| composition | refractive index, experimental |
|---|---|
| K68Na13Ca36Ba1.5(AlO2)152(SiO2)520(H2O)700 (at 589 nm, paulingite, 296 K) | 1.473 |
| Li2BeSiO4 (at 589 nm, greatest principal value) | 1.633 |
| KH2PO4 (at 589 nm, greatest principal value) | 1.5092 |
| BaSO4 (Pnma, at 431 nm, baryte, middle principal value, 291 K) | 1.6494 |
| Al2O3 (film, at 550 nm, indicative, varies with preparation) | 1.671 |
| Y4Al(SiO4)2(OH)2F5 (P1, at 589 nm, kuliokite-(Y), middle principal value) | 1.7 |
| Na3Fe(SO4)3(H2O)3 (at 589 nm, trigonal, in the basal plane) | 1.558 |
| MgF2 (ceramic, at 3000 nm, hot-pressed) | 1.36 |
| NaAlSiO4 (at 589 nm, low carnegieite, triclinic, middle principal value) | 1.514 |
| Rb2Fe(SO4)2(H2O)6 (at 434 nm, middle principal value) | 1.4973 |
| SiC (P63mc, 6H) | 2.58 |
| Pb4(SO4)(CO3)2(OH)2 (Pbca, at 589 nm, macphersonite, middle principal value) | 2 |
| LiMn0.9Fe0.1PO4 (at 589 nm, lithiophilite, least principal value) | 1.669 |
| SnO2 (P42/mnm, at 589 nm, cassiterite, in the basal plane) | 2.003 |
| Ca2FeMn3Si6O18 (at 589 nm, least principal value) | 1.692 |
| Al2SiO5 (at 589 nm, kyanite, least principal value) | 1.713 |
| FePO4(H2O)2 (Pbca, at 589 nm, strengite, natural mineral, middle principal value) | 1.719 |
| NH4H2PO4 (at 1014 nm, greatest principal value) | 1.5084 |
| Ca3(PO4)2 (at 589 nm, α, greatest principal value) | 1.591 |
| Au (at 130 nm) | 1.5 |
| CaB3O5OH (at 589 nm, greatest principal value) | 1.65 |
| BaMnF4 (at 589 nm, least principal value) | 1.48 |
| MnO (at 589 nm) | 2.23 |
| InAs (at 632.6 nm) | 3.962 |